Reported measurements

Experiments find that CoF2(H2O)4 (orthorhombic) has a density of 2.2 g/cm³.
Experiment gives BaCO3 (witherite, printed as specific gravity) a density of 4.3 g/cm³.
Experiments find that FeAs2 (Pnnm, loellingite, 298 K) has a density of 7.5 g/cm³.
Experiments find that Ca3TaGa3Si2O14 (P321, langasite type, 298 K) has a density of 4.6 g/cm³.
Experiment gives Ca2SiO4 (belite, monoclinic) a density of 3.3 g/cm³.
Experiments find that Si2Te3 has a density of 4.4 g/cm³.
Experiment gives CsInSnS4 (α, orthorhombic, calculated from X-ray cell) a density of 3.8 g/cm³.
Experiment gives Ba4Nd7(Si12N23O)(BN3) (calculated from X-ray cell) a density of 5.4 g/cm³.